Values from experiment

- HoAuPb (F-43m, powder, MgAgAs type): unit cell (measured) a = 6.718 Å